compound & method & defect level above the valence band [eV] \\
\hline
GaP (F-43m, zincblende, deep acceptor, for Cu) & experiment & 0.54 \\
Si (for cobalt-hydrogen complex CoH) & experiment & 0.17 \\
Ge (for Cu) & experiment & 0.041 \\
SiC (P63mc, 6H, acceptor, shallow level, for B) & experiment & 0.3 \\
Ge (substitutional, single acceptor (0/-), apparent activation energy, for Co) & experiment & 0.254 \\
GaAs (acceptor, hole trap HO2 related to Ga on As site, Si-doped Ga-rich LEC crystal, for Ga antisite) & experiment & 0.23 \\
InP (acceptor, substitutional, for Mn) & experiment & 0.21 \\
CdTe (for Cu) & experiment & 0.15 \\
Si (donor, for Au) & experiment & 0.35 \\
GaAs (shallow acceptor, for Be) & experiment & 0.03 \\
Ge (acceptor, ionization energy, for Cu) & experiment & 0.042 \\
Si (donor, for Cr) & experiment & 0.128 \\
Ge (acceptor, low concentration, for Au) & experiment & 0.15 \\
CdSnP2 (I-42d, chalcopyrite, acceptor, p-type, for Cu, 300 K) & experiment & 0.07 \\
Ge (double acceptor, second ionisation level, for Cr) & experiment & 0.12 \\
GaAs (acceptor, shallow, for Mg) & experiment & 0.028 \\
Ge (double acceptor, first ionization level, for Zn) & experiment & 0.03 \\
GaAs (deeper Si-related acceptor level, approximate, for Si) & experiment & 0.1 \\
GaAs (acceptor, deep, for Cu) & experiment & 0.44 \\
SiC (P63mc, 6H, acceptor, for Be) & experiment & 0.38 \\
Ge (first level of double acceptor, substitutional, for Fe) & experiment & 0.34 \\
ZnS (singly charged activator (acceptor), for Au) & experiment & 1.22 \\
Ge (substitutional, acceptor 0/-, Arrhenius activation energy, p-type high-purity, for Cu) & experiment & 0.037 \\
Cd0.9Mn0.1Te (acceptor, from quantum defect fit to absorption spectrum, for As, 80 K) & experiment & 0.12 \\
Si (donor, for carbon interstitial-oxygen interstitial complex (CiOi)) & experiment & 0.36 \\
Si (acceptor (-/0), interstitial, for Ti) & experiment & 1.09 \\
Si (acceptor, for Cu) & experiment & 0.2 \\
Si (interstitial Fe, p-type Si, for Fe) & experiment & 0.38 \\
Si (donor 0/+, interstitial, for Fe) & experiment & 0.39 \\
SiC (P63mc, 6H, acceptor, one of inequivalent lattice sites, for Ga) & experiment & 0.317 \\
InSb (shallow acceptor, for Fe) & experiment & 0.016 \\
Ge (acceptor, upper level of double acceptor, quenched-in, Sb-doped sample converted to p-type, for vacancy) & experiment & 0.19 \\